Hg₂GeSe₄
Band gap: 1.17 eV

TlInGe₂Se₆
Band gap: 2.38 eV